In the laboratory, Cu0.903Zn0.097 (polycrystal, after ECAP and 95% flat rolling, severely deformed) shows a unit cell of a = 3.639 Å.
In the laboratory, Fe1.7Ge (P63/mmc, Ni2In type) shows a unit cell of a = 4.017 Å, c = 5.004 Å.